Experiment gives BaAl2Si2O8 (approximate) a melting point of 1760 °C.
Experiments find that Fe2O3 has a melting point of 1562 °C.